Values from experiment

- Ho0.1Dy0.9 (helix to ferromagnet): Curie temperature (measured) 78 K
- NiSc0.4Fe1.6O4: Curie temperature (measured) 740 K